Measured properties

formula, source, density [g/cm³]
"BaCrO4 (orthorhombic, 298 K)", measured, 4.5
CaSO4(H2O)2 (gypsum), measured, 2.305
"USnTe (tetragonal, calculated from X-ray cell)", measured, 9.7
GeSSe (α), measured, 4
CrO2 (powder), measured, 4.8
BiFeO3 (R3c), measured, 8.4
Ca2Fe(CN)6(H2O)12 (given as specific gravity), measured, 1.7
Na6Mg2(SO4)(CO3)4 (tychite), measured, 2.6
"Mg(BO2)2(H2O)3 (P42/m, pinnoite)", measured, 2.27
"Zr0.7916Gd0.2084O1.8958 (Fm-3m, fluorite)", measured, 6.541
"GeSe (Pnma, orthorhombic)", measured, 5.529
Cr3C2 (orthorhombic D5_10), measured, 6.7
MnTiO3 (MnTiO3-I (pyrophanite)), measured, 4.54
Cu3AsS4, measured, 4.44
"Pt (fcc, given as specific gravity)", measured, 21.45
Ti, measured, 4.507